As measured, SiO2 (at 1541.4 nm, quartz, in the basal plane, 293 K) is found to have a refractive index of 1.5.

GaN (P63mc, at 367 nm, wurtzite, at 3.38 eV) was studied experimentally, and its refractive index equals 2.7.